Reported measurements

Researchers measured Fe0.95O and found that its melting point is 1378 °C.

When Na3AlF6 (cryolite) is measured, the melting point is 995 °C.